Laboratory data

[lab-measured] Sm2Co7B3 (P6/mmm): magnetic order = ferromagnetic
[lab-measured] Mn3.7Au0.3N (film): magnetic order = ferromagnetic
[lab-measured] LiHoF4 (scheelite): magnetic order = ferromagnetic
[lab-measured] Rh2NiSn: magnetic order = ferromagnetic
[lab-measured] DyBi (Fm-3m, rocksalt, type II, low magnetic field): magnetic order = antiferromagnetic
[lab-measured] Tb (α'): magnetic order = ferromagnetic
[lab-measured] Co (Fm-3m, β (fcc)): magnetic order = ferromagnetic
[lab-measured] CsFeF3 (P63/mmc, 6H): magnetic order = ferrimagnetic